Values from experiment

compound, source, diffusion prefactor D0 [cm²/s]
"Si (intrinsic (low dopant concentration), for As)", measured, 24
Si (for Ga), measured, 60